Reported measurements

Ag (commercial purity, 298 K) | lab-measured | thermal conductivity 420 W/(m K)